Laboratory data

- Fe (Im-3m, α (bcc), printed as conductivity, 293 K): resistivity (lab-measured) 9.71 μΩ cm
- Ag0.829Al0.171 (4.92 wt% Al, homogeneous solid solution, 273 K): resistivity (lab-measured) 22.78 μΩ cm
- ZrGe2 (orthorhombic): resistivity (lab-measured) 126 μΩ cm
- Cu (commercial purity, 293 K): resistivity (lab-measured) 1.72 μΩ cm
- Al0.945Mg0.055 (alloy, composition converted from wt%, 300 K): resistivity (lab-measured) 5.36 μΩ cm
- Hf (hexagonal, along c, 273 K): resistivity (lab-measured) 32.7 μΩ cm
- Co (hexagonal, 298 K): resistivity (lab-measured) 6.24 μΩ cm
- Ti (hcp, 293 K): resistivity (lab-measured) 42 μΩ cm
- HfC (Fm-3m, rock salt): resistivity (lab-measured) 45 μΩ cm
- In (face-centred tetragonal): resistivity (lab-measured) 8.37 μΩ cm
- Ni (film, metal coating): resistivity (lab-measured) 6.84 μΩ cm
- TiSi (298 K): resistivity (lab-measured) 63 μΩ cm
- Ni70Fe27B3 (film, fcc, electroless-deposited): resistivity (lab-measured) 40 μΩ cm
- Mg (electrical conductivity): resistivity (lab-measured) 4.61 μΩ cm
- Ti (polycrystal, as-cast, 77.3 K): resistivity (lab-measured) 5.22 μΩ cm
- Y (α, 293 K): resistivity (lab-measured) 60.2 μΩ cm